Thallium gallium selenide (TlGaSe₂) possesses a band gap of around 1.93 eV.

It takes 2.88 eV to lift an electron across the band gap of BaGa₂SiSe₆.